composition, source, density [g/cm³]
Ni3S2, experimental, 5.82
GaCl3 (298 K), experimental, 2.47